## Co (hcp, 298 K)
Experimental results
saturation magnetostriction: -62 10⁻⁶

## Y3Fe4.25Al0.75O12 (garnet, along [100], 300 K)
Experimental results
saturation magnetostriction: -1.2 10⁻⁶

## Mn0.98Fe1.86O4 (spinel, along [100], 298 K)
Experimental results
saturation magnetostriction: -35 10⁻⁶

## Dy (strain along a, field along a, along a, 20 K)
Experimental results
saturation magnetostriction: 4500 10⁻⁶

## Fe78Si13B9 (amorphous, melt-spun, as-quenched glass)
Experimental results
saturation magnetostriction: 27 10⁻⁶

## Y3Fe4.3Sc0.7O12 (garnet, along [100], 300 K)
Experimental results
saturation magnetostriction: -0.45 10⁻⁶

## Yb3Fe5O12 (Ia-3d, garnet, along [100], 1.5 K)
Experimental results
saturation magnetostriction: 97 10⁻⁶

## CuFe2O4 (spinel, along [100])
Experimental results
saturation magnetostriction: -57.5 10⁻⁶